Cu0.7Zn0.3 (70/30 brass) | lab-measured | heat capacity 24 J/(mol K)
TiO2 (powder, pressed pellets, 295.07 K) | lab-measured | heat capacity 56.1 J/(mol K)
Ti (hcp) | lab-measured | heat capacity 25.2 J/(mol K)
Na2B4O7(H2O)10 (borax, monoclinic, 298 to 323 K) | lab-measured | heat capacity 614.5 J/(mol K)
AgBr (293 K) | lab-measured | heat capacity 53.6 J/(mol K)
BaO (298.15 K) | lab-measured | heat capacity 47.5 J/(mol K)
P (yellow, constant value fitted over 272-317 K, 298 K) | lab-measured | heat capacity 22.9 J/(mol K)
Ge33As12Se55 (amorphous) | lab-measured | heat capacity 2220 J/(mol K)
Au (Fm-3m, fcc, 291 K) | lab-measured | heat capacity 25.8 J/(mol K)
KAlSi3O8 (orthoclase) | lab-measured | heat capacity 220 J/(mol K)
Ho | lab-measured | heat capacity 28.6 J/(mol K)
Cd (hcp, 293 K) | lab-measured | heat capacity 26 J/(mol K)
Mg2SiO4 (corrected for uncombined MgO, 295 K) | lab-measured | heat capacity 117.4 J/(mol K)
CaMgSiO4 (monticellite, 298.15 K) | lab-measured | heat capacity 123 J/(mol K)
Al2O3 (ruby, Cr-doped (ruby)) | lab-measured | heat capacity 77.5 J/(mol K)
CaSO4(H2O)2 (gypsum, 298 K) | lab-measured | heat capacity 186.18 J/(mol K)
Ni3P (298 K) | lab-measured | heat capacity 87.79 J/(mol K)
Ag3Sb (298 K) | lab-measured | heat capacity 101.7 J/(mol K)
H2O (ice, 273 K) | lab-measured | heat capacity 39 J/(mol K)
MgAl2O4 (spinel, 295 K) | lab-measured | heat capacity 128 J/(mol K)
MgAl2O4 (Fd-3m, spinel, 300 K) | lab-measured | heat capacity 116.5 J/(mol K)
WO3 (300 K) | lab-measured | heat capacity 73.32 J/(mol K)
InP (F-43m, sphalerite, 298.2 K) | lab-measured | heat capacity 45.4 J/(mol K)
Zr0.91Y0.18O2.09 (yttria-stabilised zirconia, 293 K) | lab-measured | heat capacity 65.5 J/(mol K)